Measured properties

ZnS (powder, onset of near-band-edge absorption, undoped and lightly Mn/Cu-doped powders, photoacoustic spectroscopy) was studied experimentally, and its optical gap equals 3.6 eV.
As measured, Ge2Sb2Te5 (film, crystalline phase, optical absorption) is found to have an optical gap of 0.5 eV.